Values from experiment

According to lab measurements, MgSiO3 (R-3, ilmenite, 298 to 876 K) has a volume thermal expansion coefficient of 24.4 10⁻⁶/K.
According to lab measurements, Mg3Al2Si3O12 (pyrope, 298 K) has a volume thermal expansion coefficient of 22.519 10⁻⁶/K.